When KAlSiO4 (kaliophilite, 298 K) is measured, the formation enthalpy is -2050 kJ/mol.

Researchers measured CuSe2 (mean of calorimetric and electrochemical values, 298.15 K) and found that its formation enthalpy is -41 kJ/mol.

When UO2 (293 K) is measured, the formation enthalpy is -1130 kJ/mol.

When NiCO3 (298 K) is measured, the formation enthalpy is -682 kJ/mol.

When Li3AsO4 (298.15 K) is measured, the formation enthalpy is -1700 kJ/mol.

When CaAl12O19 (298 K) is measured, the formation enthalpy is -10800 kJ/mol.

Researchers measured FeO(OH) (goethite) and found that its formation enthalpy is -562 kJ/mol.

Researchers measured FeCl2(NH3) and found that its formation enthalpy is -476 kJ/mol.

Researchers measured PtS (tetragonal) and found that its formation enthalpy is -82 kJ/mol.

When KBrO3 (298 K) is measured, the formation enthalpy is -360 kJ/mol.

When KHS (298 K) is measured, the formation enthalpy is -265 kJ/mol.

When Al3V (ξ) is measured, the formation enthalpy is -110 kJ/mol.

When Au(OH)3 (298 K) is measured, the formation enthalpy is -425 kJ/mol.

When Ho2O3 (298 K) is measured, the formation enthalpy is -1880 kJ/mol.

When SnO2 (tetragonal, 298 K) is measured, the formation enthalpy is -580 kJ/mol.

Researchers measured ZnCl2 and found that its formation enthalpy is -420 kJ/mol.